{"formula": "Ge0.15As0.25Se0.6 (amorphous)", "source": "measured", "density [g/cm³]": 4.448}
{"formula": "Ba2Ge2Te5 (orthorhombic)", "source": "measured", "density [g/cm³]": 5.746}
{"formula": "Ir(NH3)5Cl3", "source": "measured", "density [g/cm³]": 2.68}
{"formula": "Pu2O3 (α, body-centered cubic, theoretical (X-ray) density)", "source": "measured", "density [g/cm³]": 10.2}
{"formula": "Rb2Pd(CN)4(H2O) (Pnna)", "source": "measured", "density [g/cm³]": 2.56}
{"formula": "AlF3(H2O)3 (P4/n, rosenbergite, observed)", "source": "measured", "density [g/cm³]": 2.1}
{"formula": "CaSiO3 (given as specific gravity)", "source": "measured", "density [g/cm³]": 2.92}
{"formula": "BaBr2(H2O)2 (293 K)", "source": "measured", "density [g/cm³]": 3.69}
{"formula": "Gd4GaSbS9 (orthorhombic, X-ray density)", "source": "measured", "density [g/cm³]": 5.54}
{"formula": "Ni0.956Mo0.044 (293 K)", "source": "measured", "density [g/cm³]": 9.01}
{"formula": "SrZr0.955Ti0.045O3 (theoretical density from X-rays)", "source": "measured", "density [g/cm³]": 5.45}
{"formula": "Lu2PbS4 (orthorhombic)", "source": "measured", "density [g/cm³]": 6.964}